Experimental results

| formula | refractive index, measured |
|---|---|
| (NH4)2S2O8 (P21/c, at 589 nm, least principal value) | 1.5 |
| Mg2B2O5 (at 589 nm, suanite, middle principal value) | 1.6 |